Sr0.50Ba0.50Nb2O6 (at 633 nm, 4mm, effective rc, unclamped) was studied experimentally, and its Pockels coefficient equals 205 pm/V.